{"formula": "SiO2 (amorphous, fused silica, 298 K)", "source": "lab-measured", "heat capacity [J/(mol K)]": 45}